Researchers measured Fe6.78S8 (pyrrhotite-4C, 100 K) and found that its unit cell is a = 22.68 Å, b = 3.41 Å, c = 5.91 Å. Researchers measured Th2N2(NH) (powder, monoclinic) and found that its unit cell is a = 7.17 Å, b = 3.86 Å, c = 6.24 Å. Researchers measured Na2PrF6 (orthorhombic) and found that its unit cell is a = 5.54 Å, c = 11.57 Å. Researchers measured Mn0.6Fe2.4O4 (Fd-3m, spinel) and found that its unit cell is a = 8.47 Å. When TlCdF3 (Pm-3m, cubic perovskite) is measured, the unit cell is a = 4.39 Å. Researchers measured Li2PtF6 (P42/mnm, trirutile) and found that its unit cell is a = 4.65 Å, c = 9.14 Å. Researchers measured SrPtGe3 (I4mm, powder, BaNiSn3 type) and found that its unit cell is a = 4.49 Å, c = 10.14 Å. When CuYPbSe3 (orthorhombic) is measured, the unit cell is a = 10.54 Å, b = 4.05 Å, c = 13.38 Å. Researchers measured NaNdTiO4 (P4/nmm) and found that its unit cell is a = 3.76 Å, c = 12.85 Å. When NaYSe2 (R-3m, α-NaFeO2 type, hexagonal axes) is measured, the unit cell is a = 4.12 Å, c = 20.82 Å. When HgGa2Se4 (tetragonal) is measured, the unit cell is c = 10.83 Å. When Cu2(OH)3Cl (botallackite type) is measured, the unit cell is b = 6.14 Å.